Measured properties

| formula | static permittivity, experimental |
|---|---|
| Gd2BaCuO5 (ceramic, microwave frequency) | 16 |
| Bi2O3 (α) | 22.5 |
| LiGaO2 (eps33, clamped, along Z) | 8.3 |
| Bi1.5ZnNb1.5O7 (ceramic, cubic pyrochlore, approximate value) | 150 |
| Ba2NaNb5O15 (free (constant stress), along a, 303 K) | 246 |
| GaP (75.7 K) | 10.86 |
| Al2O3 (ceramic, 99.6% alumina substrate) | 9.7 |
| La0.967Mg0.45Ti0.55O3 (ceramic, at microwave frequency) | 28 |
| ZnS (α (6mm), constant stress, along c, 298 K) | 8.7 |
| CaCO3 (calcite, along c) | 8 |
| PbSc0.5Ta0.5O3 (ceramic, at 1 kHz, under 4 V/um bias, approximate, 313 K) | 2000 |
| PbMg0.2633Nb0.5267Ti0.21O3 (poled along <111>, along [111], 298 K) | 961 |